Experimental results

Q: What Curie temperature has been measured for EuFe4Sb12 (Im-3, filled skutterudite)?
A: 89 K.